composition, source, bond length [Å]
"Fe3Al2(SiO4)3 (Ia-3d, almandine garnet, mean of SiO4 tetrahedron, for Si-O)", measured, 1.628
"Rb2O2 (Immm, for Rb-O)", measured, 2.84
"Cu7S4 (anilite, Cu(5) site, longest, for Cu-S)", measured, 2.35
"(NH4)2MoOBr5 (halogen trans to O, for Mo-Br)", measured, 2.83
"Pd78Ge22 (amorphous, for Ge-Pd, 298 K)", measured, 2.49
"Bi10(HfCl6)3 (average over the HfCl6 octahedron, for Hf-Cl)", measured, 2.446
"MgH2 (rutile type, the four equal bonds of the octahedron, for Mg-H)", measured, 1.955
"NaAlSi2O6 (C2/c, jadeite, mean in M1 octahedron, for Al-O)", measured, 1.928
"Ge3Rh5 (Ge3Rh5 type (oP16), for Rh-Rh)", measured, 2.78
"Cu3PS2.36Se1.64 (Cu1 to mixed chalcogen site 3, for Cu-(S,Se))", measured, 2.419
"SiC (P63mc, 6H, long bond along stacking axis, for Si-C, along c)", measured, 1.894
"Mn2Sb (P4/nmm, Cu2Sb type, Mn(I)-Mn(II) distance, for Mn-Mn)", measured, 2.81
"MgCaSiO4 (Pnma, olivine, M1 site, mean of six, for Mg-O)", measured, 2.134
"NiS2 (Pa-3, powder, pyrite type, for S-S)", measured, 2.065
"SbCl5(SeOCl2) (two of four inequivalent bonds, for Se-Cl)", measured, 2.13
"PtTe (C2/m, PtTe type, monoclinic, for Pt-Pt)", measured, 2.72